Experimental results

composition, source, heat capacity [J/(mol K)]
"Mo (Im-3m, bcc, 293 K)", measured, 24.1
Cd (293 K), measured, 25.9
FeCl3 (298 K), measured, 97.325
"Ba(BrO3)2(H2O) (C2/c, 298 K)", measured, 221.3
"TiO2 (P42/mnm, rutile, 298 K)", measured, 55.02
"S (monoclinic, 298 K)", measured, 23.1
Fe, measured, 24.8
"Ca (mean over 0-100 °C, 273 to 373 K)", measured, 25
I2 (298 K), measured, 55.97
"ZrC (Fm-3m, B1)", measured, 37.8
Nb, measured, 24
"Ti (polycrystal, alpha, commercially pure, 298 K)", measured, 24.7